Experimental results

Ag2Al (hP2) by measurement -> unit cell a = 2.878 Å, c = 4.622 Å
AlBr3 (monoclinic) by measurement -> unit cell a = 10.2 Å, b = 7.09 Å, c = 7.48 Å
Zn1.35V1.65O4 (Fd-3m, spinel) by measurement -> unit cell a = 8.41 Å
Ni3Ta (polycrystal, monoclinic, phase within multiphase Ni-Al-Ta alloy, dissolves about 2-3 at.% Al) by measurement -> unit cell a = 5.09 Å
YBa2Cu3O6.98 (orthorhombic I) by measurement -> unit cell b = 3.882 Å
CsB(CN)4 (tetragonal) by measurement -> unit cell a = 7.3 Å, c = 15.34 Å
LiNbS2 (P63/mmc) by measurement -> unit cell a = 3.331 Å, c = 12.9 Å
Al2O3 (χ) by measurement -> unit cell a = 5.57 Å, c = 8.64 Å
Li2In2GeSe6 (monoclinic) by measurement -> unit cell a = 12.723 Å, b = 7.453 Å, c = 12.67 Å
Pd3Fe (Pm-3m, L1_2 (AuCu3 type)) by measurement -> unit cell a = 3.84 Å
Zn (P63/mmc, hcp) by measurement -> unit cell a = 2.66 Å, c = 4.93 Å
MoC0.64 (η, hexagonal) by measurement -> unit cell a = 3.01 Å, c = 14.62 Å
Fe (Fm-3m, γ, fcc, high-temperature phase) by measurement -> unit cell a = 3.637 Å
YB66 (Fm-3c, cubic) by measurement -> unit cell a = 23.44 Å
Re (close-packed hexagonal) by measurement -> unit cell a = 2.76 Å, c = 4.458 Å
CdIn2Se4 (cubic or pseudocubic cell) by measurement -> unit cell a = 5.85 Å